Experimental results

- Dy2(SO4)3(H2O)8 (at 589 nm, greatest principal value): refractive index (experimental) 1.55
- Mg2CO3(OH)2(H2O)3 (at 589 nm, artinite, middle principal value): refractive index (experimental) 1.534
- C (P63/mmc, at 191 nm, graphite, in the basal plane): refractive index (experimental) 0.678
- K2H2P2O6(H2O)3 (at 589 nm, orthorhombic, greatest principal value): refractive index (experimental) 1.487
- PbCuNd(CO3)3(OH)(H2O)1.5 (Pnma, at 589 nm, schuilingite-(Nd), least principal value): refractive index (experimental) 1.73
- Be4Si2O7(OH)2 (at 589 nm, bertrandite): refractive index (experimental) 1.6
- MnSO4(H2O)4 (at 589 nm, least principal value, 298 K): refractive index (experimental) 1.508
- LiNbO3 (at 1152 nm, trigonal, in the basal plane): refractive index (experimental) 2.2278
- LiYF4 (I41/a, at 639.5 nm, scheelite, along c, 300 K): refractive index (experimental) 1.475
- S (at 589 nm, α, orthorhombic, greatest principal value): refractive index (experimental) 2.248
- CaCO3(H2O)6 (at 589 nm, ikaite, middle principal value): refractive index (experimental) 1.535
- SiO2 (amorphous, film, approximate value, antireflection coating): refractive index (experimental) 1.46
- MgSO4(H2O)7 (at 486.1 nm, epsomite, middle principal value): refractive index (experimental) 1.4607
- AlF(OH)2 (P21/c, at 589 nm, zharchikhite, greatest principal value): refractive index (experimental) 1.567
- YFeO3 (at 220-350 GHz, along c, 298 K): refractive index (experimental) 5.05
- Gd2(MoO4)3 (at 532.1 nm, orthorhombic, middle principal value): refractive index (experimental) 1.8549
- Na6Mg(B6O7(OH)6)4(H2O)10 (P21/c, at 589 nm, rivadavite, middle principal value): refractive index (experimental) 1.481
- Fe2O3 (R-3c, at 656 nm, hematite, along c): refractive index (experimental) 2.797
- NaSmF4 (P-6, hexagonal, along c): refractive index (experimental) 1.516
- GeS2 (amorphous, film, at 632.8 nm, after light exposure, film under 100 nm thick): refractive index (experimental) 2.11
- CaMoO4 (at 435.84 nm, in the basal plane, 292.65 K): refractive index (experimental) 2.0255
- Tl2Mn(SO4)2(H2O)6 (at 589 nm, middle principal value): refractive index (experimental) 1.5996
- K2Pt(CN)6 (least principal value): refractive index (experimental) 1.491
- Fe2(PO4)(SO4)(OH)(H2O)5 (at 589 nm, diadochite (destinezite), triclinic, greatest principal value): refractive index (experimental) 1.67
- MnO(OH) (at 671 nm, manganite, least principal value): refractive index (experimental) 2.25
- Ba1.79Na0.89K0.06Ca0.03Fe0.18Al4.69Si11.25O32(H2O)12.8 (at 589 nm, harmotome, greatest principal value): refractive index (experimental) 1.514
- BaSO4 (Pnma, powder, at 589 nm, barite, average over orientations): refractive index (experimental) 1.64
- Bi4Ge3O12 (at 480 nm): refractive index (experimental) 2.15
- SiO2 (amorphous, fused quartz): refractive index (experimental) 1.46
- Ca3Al2O6(H2O)6 (at 589 nm): refractive index (experimental) 1.603
- Ca5(PO4)3F (at 688 nm, fluorapatite, natural crystal, in the basal plane): refractive index (experimental) 1.6356
- CaSO4 (Cmcm, at 589 nm, anhydrite, middle principal value, 218 K): refractive index (experimental) 1.576